Experimental results

formula & method & density [g/cm³] \\
\hline
KAlSi3O8 (amazonite (triclinic feldspar)) & experiment & 2.56 \\
Pb5SeO8 (monoclinic, calculated from X-ray cell) & experiment & 8.22 \\
Hf2Be17 & experiment & 4.78 \\
Ba(NO2)2(H2O) (P6122, hexagonal) & experiment & 3.173 \\
SrSO4 (Pnma, celestine) & experiment & 3.982 \\
Ag2S & experiment & 7.2 \\
Co (about 100% Co) & experiment & 8.8 \\
K2S3O6 (Pnma, K5_1 type) & experiment & 2.32 \\
Pt0.798Ir0.202 & experiment & 21.63 \\
Nb (initial density of shock-test samples) & experiment & 8.6 \\
Be3Al2Si6O18 (beryl, emerald, specific gravity) & experiment & 2.67 \\
Mo2S3 & experiment & 5.75 \\
HoSBr (Pmmn, FeOCl type) & experiment & 5.28 \\
TeF6 (82 K) & experiment & 4.006 \\
SiC (ceramic, commercial armor ceramic) & experiment & 3.21 \\
TiO2 (Pbca, brookite, theoretical density) & experiment & 4.17 \\
TiO2 (brookite) & experiment & 4 \\
Pu2O3 & experiment & 11.47 \\
Ag3Hg2 (Cmcm, paraschachnerite, calculated from X-ray cell) & experiment & 12.98 \\
LuB4 & experiment & 7.52 \\
Pd4Cu3Zn (bortnikovite, tetragonal, calculated from X-ray cell, natural mineral) & experiment & 11.16 \\
Er (hcp) & experiment & 9.07 \\
FeSi2 (298 K) & experiment & 4.94 \\
Ba6Y2Al4O15 (theoretical full density) & experiment & 5.29 \\
WC (listed as bulk density) & experiment & 15.7 \\
PO2 (295.8 K) & experiment & 2.537 \\
AmBr3 (orthorhombic, 298 K) & experiment & 6.79 \\
Be (P63/mmc, hcp, X-ray density, 298 K) & experiment & 1.8477 \\
NaAlSi3O8 (feldspar) & experiment & 2.617 \\
CaAl2Si7O18(H2O)6 (heulandite) & experiment & 2.2 \\
Er3Ge1.333S7 (hexagonal) & experiment & 5.869 \\
Ga(B2P2O7(OH)5) (monoclinic, calculated from X-ray cell) & experiment & 2.976 \\